Experimental results

composition, source, core-level binding energy [eV]
"Cu0.1Pd0.9 (2p3/2, for Cu)", measured, 931.3
"Ge (M4,5 (3d), for Ge)", measured, 29
"SiC (Si 2p, lower of two fitted components, substrate under epitaxial graphene, for Si)", measured, 101.1
"Bi2MoO6 (powder, Mo 3d5/2, 0.8% Sm-doped, for Mo)", measured, 232.8
"Hf2FeH4 (2p3/2, relative to Fermi level, for Fe)", measured, 707
"AlF3 (β, Al 2p, for Al)", measured, 77.5
"LiNbO3 (Mo 3d5/2, Mo6+ dopant; 0.5 mol% Mo, 7.2 mol% Zn codoped, for Mo)", measured, 233.5
"In2O3 (film, O 1s, main O-In lattice peak, for O)", measured, 530